- PtGa (P213, FeSi type): unit cell (experimental) a = 4.91 Å
- Al2O3 (χ, contains trace water): unit cell (experimental) a = 5.56 Å, c = 13.44 Å
- AgCuSe (P4/nmm, Cu2Sb type): unit cell (experimental) a = 4.08 Å, c = 6.29 Å
- Se (trigonal): unit cell (experimental) a = 4.38 Å, c = 4.92 Å